formula	diffusion prefactor D0 (lab-measured) [cm²/s]
Ta (average, Arrhenius plot slightly curved, for Nb, 1194 to 2757 K)	0.23
PbS (n-type, 1e18 cm-3 excess Pb, for S, 773 to 1023 K)	1.69e-06
Co90Fe10 (Curie temperature to 1573 K, for Fe)	0.18
Pu (δ, chemical diffusion, 4.2-11.4 at% Zr, for Zr, 624 to 748 K)	5.89e-06